Measured properties

| formula | Curie-Weiss temperature [K], measured |
|---|---|
| HoNiGe2 (Cmcm, CeNiSi2 type) | -5 |
| HoAl1.55Ni0.45 | 17 |
| CoCl2 (R-3m) | 20 |
| YbCo2Ge2 | -91 |
| NiCl2 (hexagonal layer) | 68.2 |
| MnS (fcc magnetic-ion lattice) | -528 |
| CuLiVO4 (orthorhombically distorted spinel, fit above 100 K) | -30 |
| Tb3Ni7B2 (P63/mmc) | 31.2 |
| Eu1.005O (Eu-rich, metallic, approximate composition) | 84.3 |
| (NH4)2FeF5(H2O) | -8.5 |
| MnGa2S4 (Pna21, beta, orthorhombic) | -28 |
| Sr4V3O9.60 (polycrystal, n=3 layered perovskite, Curie-Weiss fit with temperature-independent term, 2-280 K) | -1.15 |
| La0.7Ca0.3MnO3 (Curie-Weiss fit at 1610 Oe) | 210 |
| ErP (Fm-3m, NaCl type) | 2 |
| URu2Si2 (I4/mmm, ThCr2Si2 type, Curie-Weiss fit at high temperatures, field 2 T along c, along c) | -65 |
| Fe0.9432Si0.0568 (bcc) | 1071 |
| Nd2NiB10 (Pbam) | -20 |
| Gd (powder) | 302 |
| CeNi2Cu3 (fit above about 50 K, Pauli term subtracted) | -30 |
| Gd4Rh3 | 33 |
| CeSn3 (Curie-Weiss fit above 220 K) | -218 |
| EuRh2Si2 | 22 |
| Y3Co11B4 | 345 |
| CuSO4 | -77.5 |
| Yb0.83Fe4Sb12 (Im-3, filled skutterudite) | 26.5 |
| ErTiO3 (along a) | -20.9 |
| CeS1.393 (I-43d, Th3P4 type) | -170 |
| Bi1.711Fe1.121Nb1.101O7 (Fd-3m, pyrochlore, Curie-Weiss behaviour above 150 K) | -278 |
| NaNiF3 (Pnma, orthorhombic) | -280 |
| K2CuF4 | 16 |
| Eu (bcc) | 108 |
| CeRu2Si2 | -54 |